Values from experiment

According to lab measurements, Yb3Ge7Te2 (congruent) has a melting point of 960 °C.

According to lab measurements, La (γ) has a melting point of 918 °C.

According to lab measurements, PbMoO4 has a melting point of 1070 °C.

According to lab measurements, CaH2 (orthorhombic) has a melting point of 1000 °C.

According to lab measurements, LiI has a melting point of 469.2 °C.

In the laboratory, Er2SnSe4 (hexagonal, incongruent) shows a melting point of 867 °C.

According to lab measurements, Cs2SO4 has a melting point of 1015 °C.

According to lab measurements, YbCl2 has a melting point of 720 °C.

In the laboratory, Al2O3 (α (corundum)) shows a melting point of 2053 °C.

According to lab measurements, Ti (Im-3m, β, bcc) has a melting point of 1678 °C.

In the laboratory, InBr2 shows a melting point of 235 °C.

According to lab measurements, S (monoclinic γ (S III), ideal melting point, to melt of unchanged molecules) has a melting point of 106.8 °C.

According to lab measurements, KGaCl4 (incongruent) has a melting point of 248 °C.

In the laboratory, AsI3 shows a melting point of 145 °C.

In the laboratory, B0.815C0.185 (R-3m, boron carbide, rhombohedral, congruent, at 18.5 at.% C) shows a melting point of 2450 °C.

In the laboratory, ZnWO4 shows a melting point of 1200 °C.

In the laboratory, Te(OH)6 (in sealed tube) shows a melting point of 136 °C.

In the laboratory, CrCl3(H2O)6 (tetraaquadichloro isomer, dihydrate) shows a melting point of 83 °C.

In the laboratory, Cu2FeSnSe4 (incongruent) shows a melting point of 686 °C.

In the laboratory, KHfF5 shows a melting point of 432 °C.

According to lab measurements, PrN (Fm-3m, NaCl type) has a melting point of 2570 °C.

According to lab measurements, Cr2O3 has a melting point of 2257 °C.

According to lab measurements, Na2V12O31 has a melting point of 702 °C.

In the laboratory, Li3N (approximate) shows a melting point of 840 °C.